Experiments find that GaSb (for Cu) has an activation energy of diffusion of 0.9 eV.
Experiment gives Si (intrinsic, single-negative-vacancy component, for P) an activation energy of diffusion of 4 eV.
Experiment gives Ag2Te (amorphous, film, for Ag) an activation energy of diffusion of 0.29 eV.
Experiment gives Mg (hexagonal, for Mg, along c) an activation energy of diffusion of 1.4 eV.
Experiments find that InAs (for As) has an activation energy of diffusion of 4.5 eV.
Experiment gives Na (bcc, for Na) an activation energy of diffusion of 0.5 eV.
Experiment gives Au (for Ni, 1153 to 1210 K) an activation energy of diffusion of 2 eV.
Experiments find that SiO2 (amorphous, film, implanted, N2 or dry O2 ambient, for Sb) has an activation energy of diffusion of 1.3 eV.
Experiments find that Si (substitutional carbon, for C) has an activation energy of diffusion of 3.1 eV.
Experiment gives Cu (dilute impurity, for Hg) an activation energy of diffusion of 1.9 eV.
Experiments find that Ni (self-diffusion, lattice, for Ni) has an activation energy of diffusion of 2.7 eV.
Experiments find that KCl (Cl2 atmosphere, for OH, 670 to 788 K) has an activation energy of diffusion of 2 eV.